Experimental results

LaPb3 by measurement -> formation enthalpy -229.3 kJ/mol
TiO2 by measurement -> formation enthalpy -915.6 kJ/mol
Fe2TiO4 (Fd-3m, spinel, 298 K) by measurement -> formation enthalpy -1501.2 kJ/mol
FeI2 (CdI2 type) by measurement -> formation enthalpy -110 kJ/mol
AgGaTe2 (298 K) by measurement -> formation enthalpy -119.6 kJ/mol
NaCl (from Born-Haber cycle sum) by measurement -> formation enthalpy -411 kJ/mol
Cu2S (298 K) by measurement -> formation enthalpy -80 kJ/mol
Gd2(SeO3)3(H2O)8 (amorphous, octahydrate, water content assumed, 298 K) by measurement -> formation enthalpy -5168 kJ/mol
HfO0.152 (298 K) by measurement -> formation enthalpy -87.92 kJ/mol
Fe2Si2O6 (Pbca, ferrosilite, 298 K) by measurement -> formation enthalpy -2388.2 kJ/mol
BaSO4 (orthorhombic) by measurement -> formation enthalpy -1458 kJ/mol
Co(NH3)6I3 by measurement -> formation enthalpy -868.2 kJ/mol
LiN3 by measurement -> formation enthalpy 8.1 kJ/mol
ThC2 (monoclinic, 298 K) by measurement -> formation enthalpy -132.2 kJ/mol
SnWO4 (298 K) by measurement -> formation enthalpy -1163 kJ/mol
HgO (orthorhombic) by measurement -> formation enthalpy -90 kJ/mol
TiO2 by measurement -> formation enthalpy -926 kJ/mol
PuF6 (derived from reaction data, 298 K) by measurement -> formation enthalpy -1861.3 kJ/mol
BaSO4 (298 K) by measurement -> formation enthalpy -1493 kJ/mol
DyI3 (298 K) by measurement -> formation enthalpy -601.2 kJ/mol
AmOCl (critically assessed value from equilibrium constants, 298.15 K) by measurement -> formation enthalpy -949.8 kJ/mol
CrCl3 (monoclinic) by measurement -> formation enthalpy -560 kJ/mol
HfO2 (monoclinic, 298 K) by measurement -> formation enthalpy -1140 kJ/mol
V2O3 (298 K) by measurement -> formation enthalpy -1210 kJ/mol